Measured properties

ZnS (multispectral grade, at 35 GHz) | experimental | static permittivity 8.4